Laboratory data

C (graphite, along c) by measurement -> linear thermal expansion coefficient 29 10⁻⁶/K